Measured properties

- C (Fd-3m, diamond): zone-centre TO phonon (experimental) 39.9 THz
- ZnSe (F-43m, zincblende): zone-centre TO phonon (experimental) 6.12 THz
- Si (cubic): zone-centre TO phonon (experimental) 15.7 THz
- CdSe: zone-centre TO phonon (experimental) 5.13 THz
- KCl: zone-centre TO phonon (experimental) 4.47 THz